Experimental results

formula	melting point (experimental) [°C]
MgBr2 (trigonal crystal)	700
Mg3Gd (Fm-3m, BiF3 type, incongruent, peritectic)	706
Te (crystalline form)	452
S (β (monoclinic))	119.25
K4CdCl6 (incongruent)	461
Ga2Br4	165
Be (approximate)	1290
NO3Cl (solid, in vacuum)	-107